Measured properties

Experiment gives Pb (400 K) a thermal conductivity of 33.8 W/(m K).
Experiments find that ZrO2 (773 K) has a thermal conductivity of 2.1 W/(m K).
Experiments find that Eu (200 K) has a thermal conductivity of 15 W/(m K).
Experiments find that Ni (0.1% impurities, 673 K) has a thermal conductivity of 58.8 W/(m K).
Experiments find that Pb3Bi2S6 (lillianite, 720 K) has a thermal conductivity of 0.67 W/(m K).
Experiment gives Si3N4 (ceramic, pressureless sintered, density 3.0 g/cm3, 298 K) a thermal conductivity of 14.65 W/(m K).
Experiments find that LiYF4 (laser crystal, direction unclear) has a thermal conductivity of 6 W/(m K).
Experiments find that Si3N4 (ceramic, alpha/beta phase ratio 40/60, field-assisted sintered) has a thermal conductivity of 14.9 W/(m K).
Experiments find that Ba8Al14Si31 (1e+21 carriers per cm³, type I clathrate, total, 400 K) has a thermal conductivity of 2.7 W/(m K).
Experiments find that Pu (194 K) has a thermal conductivity of 4.6 W/(m K).
Experiments find that TaC (Fm-3m, NaCl type, 298 K) has a thermal conductivity of 22.2 W/(m K).
Experiments find that Pd (400 K) has a thermal conductivity of 75 W/(m K).
Experiments find that V (bcc, 773 K) has a thermal conductivity of 36.8 W/(m K).
Experiments find that Ta (273 to 373 K) has a thermal conductivity of 54.392 W/(m K).
Experiment gives Nb (Im-3m, bcc, 298 K) a thermal conductivity of 52.3 W/(m K).
Experiment gives ZrC (cubic face-centered) a thermal conductivity of 38 W/(m K).
Experiments find that YVO4 (I41/amd, zircon, undoped, along a, 300 K) has a thermal conductivity of 9.6 W/(m K).
Experiments find that Ir (273 to 373 K) has a thermal conductivity of 146 W/(m K).
Experiments find that C (polycrystal, graphite, corrected to zero porosity, 373 K) has a thermal conductivity of 178 W/(m K).
Experiments find that Mg2SiO4 (ceramic, forsterite) has a thermal conductivity of 3.336 W/(m K).
Experiment gives CdS (wurtzite, 298 K) a thermal conductivity of 16 W/(m K).
Experiments find that CeB6 (293 K) has a thermal conductivity of 33.9 W/(m K).
Experiment gives Ag (293 K) a thermal conductivity of 408 W/(m K).
Experiment gives W (approximate value, 293 K) a thermal conductivity of 170 W/(m K).